Task: give the experimental result for Ca2Pb.
Answer: band gap 0.5 eV

Task: give the experimental result for C (Fd-3m, diamond, approximate, optical and electrical measurements agree).
Answer: band gap 5.2 eV

Task: give the experimental result for Se (grey selenium, 300 K).
Answer: band gap 1.8 eV

Task: give the experimental result for SiC.
Answer: band gap 2.9 eV